LaPO₄ has a bandgap of about 8.7 eV. What is the bandgap of Zn₃(PS₄)₂? It is 3.3 eV.